Measured properties

Experiment gives NaBi3O4Cl2 (LiBi3O4Cl2 type) a unit cell of a = 3.885 Å, c = 12.15 Å.

Experiments find that Ga2O3 (κ, orthorhombic) has a unit cell of a = 5.046 Å, b = 8.702 Å, c = 9.283 Å.

Experiments find that Ce (P63/mmc, hexagonal, La type, form stable from -150 to -10 C) has a unit cell of a = 3.68 Å, c = 11.92 Å.

Experiment gives Cd(OH)Br (β, β-Zn(OH)Cl type) a unit cell of a = 6.44 Å, b = 7.325 Å, c = 12.096 Å.

Experiment gives Hf0.487Zr0.513TiO4 (ceramic, high-temperature form, α-PbO2 type, quenched from 1300 C) a unit cell of a = 4.774 Å, b = 5.532 Å.

Experiment gives Cd (P63/mmc, hcp, 293 K) a unit cell of a = 2.973 Å, c = 5.606 Å.

Experiments find that MnTa2O6 (columbite) has a unit cell of a = 14.421 Å, b = 5.752 Å, c = 5.082 Å.

Experiment gives K3Al2Si3O10Cl (P-421m) a unit cell of a = 9.755 Å, c = 6.488 Å.

Experiment gives LaRe2Si2 a unit cell of a = 4.206 Å, b = 4.116 Å, c = 20.89 Å.

Experiment gives HoOOH (P-421m, tetragonal) a unit cell of a = 5.541 Å, c = 5.41 Å.

Experiment gives GdB66 (cubic) a unit cell of a = 23.47 Å.

Experiment gives Nd1.855Ce0.145CuO4.02 (ceramic, annealed 5 h in argon) a unit cell of a = 3.944 Å, c = 12.079 Å.